Experiments find that CdF2 (cubic) has a melting point of 1080 °C.